Reported measurements

Researchers measured AsPd2 (low-temperature phase) and found that its superconducting temperature is 0.6 K.
When CHf0.25Nb0.75 is measured, the superconducting temperature is 7 K.
Researchers measured Nb and found that its superconducting temperature is 9.3 K.
Researchers measured BaPb0.8Bi0.2O3 (perovskite, abrupt conductivity rise) and found that its superconducting temperature is 11 K.
Researchers measured Ti40Nb40V20 (polycrystal, annealed 1000 C, cold rolled 15:1) and found that its superconducting temperature is 7.6 K.
Researchers measured SnMo6S8 (Chevrel) and found that its superconducting temperature is 14 K.
When CeCoIn5 (zero field) is measured, the superconducting temperature is 2.25 K.
Researchers measured Sr0.6K0.4Fe2As2 (film, onset, MBE film on R-plane Al2O3, x approximate) and found that its superconducting temperature is 33.5 K.
Researchers measured Bi1.8Sr1.8Ca1.2Cu2.2O8 (polycrystal, zero resistance, approximate, float-zone fiber) and found that its superconducting temperature is 85 K.
Researchers measured RhSi3Th (I4mm, BaNiSn3 type) and found that its superconducting temperature is 1.76 K.